Measured properties

Task: give the experimental result for Si (intrinsic, for Na).
Answer: diffusion prefactor D0 0.0016 cm²/s